Reported measurements

composition	zone-centre LO phonon (experimental) [cm⁻¹]
BN (F-43m, cubic, zero-pressure intercept of linear pressure fit)	1300
FeO (Fm-3m, cubic, Fe1-xO, 298 K)	494
BeO (P63mc, wurtzite (bromellite), E1)	1100
InN (P63mc, wurtzite, E1, 488 nm excitation, 300 K)	592